composition, source, unit cell
CsFe2F6 (orthorhombic pyrochlore), experimental, "a = 7.22 Å, b = 7.46 Å, c = 10.38 Å"
"EuGd2S4 (I-43d, Th3P4 type)", experimental, a = 8.507 Å
CaMgSiO4 (monticellite), experimental, "a = 6.38 Å, b = 4.83 Å, c = 11.1 Å"
Si3N4 (α), experimental, c = 5.617 Å
YBa2Cu3O6.9 (orthorhombic), experimental, "a = 3.82 Å, b = 3.89 Å, c = 11.69 Å"
"Cu0.5Al2.5O4 (Fd-3m, spinel)", experimental, a = 8.06 Å
HCs3(TiO)4(GeO4)3(H2O)4 (tetragonal pharmacosiderite), experimental, c = 7.97 Å
"Bi2Te3 (R-3m, tetradymite type)", experimental, "a = 4.35 Å, c = 30.3 Å"
PuC (face-centred cubic), experimental, a = 4.973 Å
GeO2 (quartz type), experimental, "a = 4.972 Å, c = 5.648 Å"
Te (powder), experimental, "a = 4.463 Å, c = 5.933 Å"
"NdAuGa3 (I4/mmm, Al4Ba type)", experimental, "a = 4.289 Å, c = 10.726 Å"